Experimental results

| composition | heat capacity [cal/(mol K)], experimental |
|---|---|
| Sc2(SO4)3 (273 to 373 K) | 62 |